How wide is the bandgap in Sr3AlSb3? It's around 0.7 eV.

GaAs0.25Sb0.75 has a bandgap of 0.68 eV.